Laboratory data

composition	unit cell (lab-measured)
NH4AlF4 (P4/mmm, KAlF4 type)	a = 3.587 Å, c = 6.346 Å
Bi24O31Br10	a = 10.13 Å, b = 4.008 Å, c = 29.97 Å
NiTa2O6 (P42/mnm, trirutile)	a = 4.722 Å, c = 9.15 Å
Ni3TeO6 (ilmenite type)	a = 5.106 Å, c = 13.765 Å
Cu3P (hexagonal Cu3As type)	a = 6.95 Å, c = 7.15 Å
Ni(OH)2 (P-3m1, powder, CdI2 type)	a = 3.12 Å
La (α (hexagonal))	a = 3.772 Å, c = 12.144 Å
PuP (Fm-3m, rock-salt, 300 K)	a = 5.66 Å
Pb2Cu5(UO2)2(SeO3)6(OH)6(H2O)2 (demesmaekerite)	a = 11.9 Å, b = 10.02 Å, c = 5.63 Å
Ga2Se3 (F-43m, sphalerite, 298 K)	a = 5.429 Å
Nd6Mn3.33S14 (P63, Ce6Al3.33S14 type)	a = 9.91 Å, c = 6.04 Å
Eu10Mo2O21 (Fm-3m, powder, fluorite type, fcc)	a = 5.363 Å
As2Se3 (orpiment type, P21/n setting)	a = 12.053 Å, b = 9.89 Å, c = 4.277 Å
PBr5 (orthorhombic)	a = 5.62 Å, b = 16.91 Å, c = 8.29 Å
EuGe (CrB type)	c = 4.105 Å
Cs(SeCN)3	a = 7.969 Å, b = 21.156 Å, c = 5.593 Å
Pt	a = 3.91 Å
Ag3Pb2Sb3S8 (diaphorite, monoclinic, alternative axis setting)	b = 17.95 Å
LaRu4P12 (Im-3, filled skutterudite, high-pressure synthesis)	a = 8.06 Å
CaFe2O4	b = 10.67 Å
Ca(H2PO4)2(H2O) (triclinic)	a = 5.67 Å
TlTbTe2 (R-3m, α-NaFeO2 type)	a = 4.48 Å, c = 24.25 Å
Nb2N (B_i)	a = 3.058 Å, c = 4.961 Å
NaAlP2S6 (orthorhombic)	a = 8.04 Å, b = 10.945 Å, c = 20.88 Å
KHCO3 (monoclinic, P21/a setting)	c = 3.708 Å
Zn4Al2(OH)12(CO3)(H2O)3 (P63/mmc, zaccagnaite-2H)	a = 3.072 Å, c = 15.114 Å
PrSBr (α, CeSI type, orthorhombic)	a = 7.08 Å, b = 13.73 Å, c = 6.9 Å
Dy (P63/mmc, hcp, 298 K)	a = 3.592 Å, c = 5.652 Å
Dy2Rh3Sn5	a = 4.394 Å, b = 26.18 Å, c = 7.142 Å
RbCrCl3 (β, monoclinic, 295 K)	a = 12.224 Å, b = 7.04 Å, c = 6.25 Å
Li2SrSiO4 (P3121)	a = 5.023 Å, c = 12.457 Å
CrFe (sigma)	c = 4.544 Å